{"formula": "Cu0.756Au0.244 (50 wt% Cu, 273 K)", "source": "experimental", "resistivity [μΩ cm]": 11.07}
{"formula": "Ni0.790Fe0.187Mo0.023 (78.5% Ni, 3.8% Mo, furnace cooled)", "source": "experimental", "resistivity [μΩ cm]": 55}